Measured properties

compound & method & refractive index \\
\hline
GaAs (at 590 nm) & experiment & 3.9 \\
Mg3B7O13Cl (at 589 nm, boracite, least principal value) & experiment & 1.66 \\
Ca2Al2FeSi3O12(OH) (P21/m, at 589 nm, epidote, least principal value) & experiment & 1.74 \\
Al2O3 (R-3c, at 589 nm, corundum, natural ruby, Hainan, in the basal plane) & experiment & 1.7625 \\
Zn2SiO4 (R-3, at 589 nm, willemite, approximate, in the basal plane) & experiment & 1.691 \\
AgGaS2 (I-42d, at 1200 nm, in the basal plane) & experiment & 2.4414 \\
AlSb (at indirect band gap photon energy) & experiment & 3.5 \\
KCl (Fm-3m, at 546 nm, sylvite) & experiment & 1.493 \\
TlBr0.457I0.543 (at 643.8 nm, 318 K) & experiment & 2.5596 \\
LiScSi2O6 (at 589 nm, spodumene type, middle principal value) & experiment & 1.71 \\
CaCO3 (R-3c, at 589 nm, calcite, natural, analysed, nearly pure, along c) & experiment & 1.488 \\
Al2O3 (film, at 193 nm, ion beam sputtered, packing density 1.0) & experiment & 1.86 \\